Values from experiment

- Al: resistivity (experimental) 2.825 μΩ cm
- Cu (printed as conductivity): resistivity (experimental) 1.68 μΩ cm
- Sn (293 K): resistivity (experimental) 12.1 μΩ cm
- Au0.99Al0.01 (solid solution): resistivity (experimental) 4.03 μΩ cm
- Ir (373 K): resistivity (experimental) 6.8 μΩ cm
- NbSi2 (film, annealed): resistivity (experimental) 50 μΩ cm
- Al82Mn18 (icosahedral, melt-spun ribbon, as quenched, 298 K): resistivity (experimental) 270 μΩ cm
- TaC0.50 (β (hexagonal Ta2C)): resistivity (experimental) 80.25 μΩ cm
- HfB2 (298 K): resistivity (experimental) 10.6 μΩ cm
- Cu (cable conductor grade, 293 K): resistivity (experimental) 1.7241 μΩ cm
- Ti3AlC2 (MAX phase, 300 K): resistivity (experimental) 38.7 μΩ cm
- Ga: resistivity (experimental) 14.7 μΩ cm
- TiB2 (1273 K): resistivity (experimental) 60 μΩ cm
- Zn (P63/mmc, hcp, in the basal plane, 298 K): resistivity (experimental) 5.83 μΩ cm
- K (295.95 K): resistivity (experimental) 7.01 μΩ cm
- CoSi2 (approximate value, along [111], 300 K): resistivity (experimental) 18 μΩ cm
- Co (P63/mmc, hcp, 298 K): resistivity (experimental) 5.88 μΩ cm
- Pt (1273 K): resistivity (experimental) 45 μΩ cm
- Ba: resistivity (experimental) 29.4 μΩ cm
- Be (295 K): resistivity (experimental) 3.62 μΩ cm
- Ce (273 K): resistivity (experimental) 71.4 μΩ cm
- Pr (hexagonal, 300 K): resistivity (experimental) 69.9 μΩ cm
- Zn (hexagonal, in the basal plane, 273 K): resistivity (experimental) 5.39 μΩ cm
- Pd80Ge20 (amorphous, metallic glass): resistivity (experimental) 101 μΩ cm